By experiment, one obtains for Ge (Fd-3m) a heat capacity of 23.46 J/(mol K).
By experiment, one obtains for Hf (298 K) a heat capacity of 26.29 J/(mol K).
Measurements on Sn (white, 298 K) yield a heat capacity of 26.99 J/(mol K).
By experiment, one obtains for Ir a heat capacity of 26.21 J/(mol K).
By experiment, one obtains for Be(OH)2 (α, 298 K) a heat capacity of 62.1 J/(mol K).
By experiment, one obtains for Be (polycrystal, commercially pure grade, up to 1.5% BeO) a heat capacity of 17.6 J/(mol K).
By experiment, one obtains for SiO2 (amorphous) a heat capacity of 46.5 J/(mol K).
Measurements on K (Im-3m, bcc, 298 K) yield a heat capacity of 29.58 J/(mol K).
Measurements on Ge (293 to 373 K) yield a heat capacity of 22.2 J/(mol K).
Measurements on Al2SiO5 (andalusite, 298 K) yield a heat capacity of 122.44 J/(mol K).
By experiment, one obtains for Mg (hexagonal) a heat capacity of 25.23 J/(mol K).
Measurements on Cu (near room temperature) yield a heat capacity of 24.5 J/(mol K).
By experiment, one obtains for Bi2S3 a heat capacity of 128.53 J/(mol K).
By experiment, one obtains for Fe2O3 (α, hematite, 298 K) a heat capacity of 104.8 J/(mol K).
Measurements on Ag yield a heat capacity of 23 J/(mol K).
Measurements on Mg (P63/mmc, hcp (A3), 298 K) yield a heat capacity of 24.95 J/(mol K).
By experiment, one obtains for BaBr2 (298 K) a heat capacity of 77 J/(mol K).
By experiment, one obtains for Cu (mean over 15 to 100 C, approximate, 288 to 373 K) a heat capacity of 24.7 J/(mol K).
By experiment, one obtains for C (diamond, 300 K) a heat capacity of 6.22 J/(mol K).
Measurements on Cr2O3 (mean over 0-100 C, 273 to 373 K) yield a heat capacity of 114 J/(mol K).
Measurements on C (Fd-3m, diamond, 298.15 K) yield a heat capacity of 6.112 J/(mol K).
By experiment, one obtains for TaC0.93 (Fm-3m, B1, disordered carbon vacancies, 300 K) a heat capacity of 36.52 J/(mol K).
Measurements on Fe3O4 (magnetite) yield a heat capacity of 155 J/(mol K).
Measurements on Gd2(SO4)3(H2O)8 (296.5 K) yield a heat capacity of 584.7 J/(mol K).
Measurements on Hf (from polynomial fit to data, 298.15 K) yield a heat capacity of 25.728 J/(mol K).
Measurements on Zn (273 K) yield a heat capacity of 24.9 J/(mol K).
Measurements on Ti (polycrystal, commercially pure, JIS grade 2, 298 K) yield a heat capacity of 24.9 J/(mol K).
Measurements on PbS (synthetic sample, 281.7 K) yield a heat capacity of 49.66 J/(mol K).
By experiment, one obtains for Al (mean over 0-100 C, 273 to 373 K) a heat capacity of 24.8 J/(mol K).
Measurements on VO (298 K) yield a heat capacity of 45.45 J/(mol K).
By experiment, one obtains for HgI2 (red, 323 K) a heat capacity of 78.6 J/(mol K).
By experiment, one obtains for CaSiO3 (wollastonite, 300 K) a heat capacity of 87.6 J/(mol K).